Values from experiment

Fe0.9V0.1 (bcc) by measurement -> magnetic order ferromagnetic
DyFe0.998Co0.002O3 (G_y iron spin configuration below 138.9 K) by measurement -> magnetic order antiferromagnetic
Co(ReO4)2 (P-3m1, powder) by measurement -> magnetic order ferromagnetic
CoF3 (rhombohedral, G-type) by measurement -> magnetic order antiferromagnetic
PrO2 (Fm-3m, fluorite, stoichiometric, prepared under oxygen pressure) by measurement -> magnetic order antiferromagnetic
CaFe2As2 (orthorhombic) by measurement -> magnetic order antiferromagnetic
K2Co0.27Fe0.73F4 by measurement -> magnetic order antiferromagnetic
EuSe (Fm-3m, NaCl type, metamagnetic) by measurement -> magnetic order antiferromagnetic
Y3Co0.5Ni12.5B2 by measurement -> magnetic order ferromagnetic
TbNi2Si2 (I4/mmm, body-centered tetragonal) by measurement -> magnetic order antiferromagnetic
Nd1.1Fe4B4 (only Nd sublattice orders) by measurement -> magnetic order ferromagnetic
MnSe (second type, ferromagnetic (111) layers alternating) by measurement -> magnetic order antiferromagnetic
CeAgSb2 (P4/nmm, ZrCuSi2 type) by measurement -> magnetic order ferromagnetic
EuO (film, thin film) by measurement -> magnetic order ferromagnetic
Pb2Sr2Tb0.5Ca0.5Cu3O8 (Tb sublattice, quasi 2-D) by measurement -> magnetic order antiferromagnetic
Ho (conical spiral, net moment along c, low temperature) by measurement -> magnetic order ferromagnetic